Values from experiment

[measured] Nd (hexagonal): Vickers hardness = 0.343 GPa
[measured] CsCl (Pm-3m, CsCl structure, 298 K): Vickers hardness = 0.21 GPa
[measured] VC0.875 (polycrystal, coarse-grained, disordered, load 0.1 and 0.2 kg): Vickers hardness = 29 GPa
[measured] CaCO3 (R-3c, calcite): Vickers hardness = 1.72 GPa
[measured] PbSe (polycrystal): Vickers hardness = 0.44 GPa
[measured] AlN (ceramic, micro-hardness): Vickers hardness = 13 GPa
[measured] BN (cubic): Vickers hardness = 48 GPa
[measured] (ZrO2)0.97(Y2O3)0.03 (ceramic, tetragonal, grain size 0.3 um, 0.13-0.33% porosity, 295 K): Vickers hardness = 12.7 GPa
[measured] NbC (Fm-3m, NaCl type): Vickers hardness = 20 GPa
[measured] Al2O3 (ceramic, 99.9% pure, >99% dense, 8/60 um grains, MgO and Y2O3 sintering aids): Vickers hardness = 16.9 GPa
[measured] Cr3C2 (orthorhombic): Vickers hardness = 14 GPa
[measured] MoSi2 (ceramic, 100 N load, about 28 um grains): Vickers hardness = 9.3 GPa
[measured] Al2O3 (ceramic, 98% dense, 1.48 um grains): Vickers hardness = 20.3 GPa
[measured] TiC (microhardness at 1 N load): Vickers hardness = 30 GPa
[measured] Al2O3 (R-3c, corundum): Vickers hardness = 21 GPa
[measured] Al6Si2O13 (mullite, fully dense, 298 K): Vickers hardness = 15 GPa
[measured] Al2O3 (ceramic, sintered, 99.7% pure): Vickers hardness = 26.5 GPa
[measured] BeO: Vickers hardness = 7.01 GPa
[measured] TaC0.85 (Fm-3m, B1 (NaCl), prepared by hot pressing, 300 K): Vickers hardness = 29 GPa
[measured] YBa2Cu3O7 ((100) face, twinned, (100)/(010) face): Vickers hardness = 9.8 GPa
[measured] LaMgAl11O19: Vickers hardness = 16.2 GPa
[measured] Si3N4 (ceramic, reaction-bonded, gas pressure sintered with Y2O3-MgO additives): Vickers hardness = 17.32 GPa
[measured] Ti3SiC2 (MAX phase, approximate value): Vickers hardness = 4 GPa
[measured] CaB6 (cubic): Vickers hardness = 27 GPa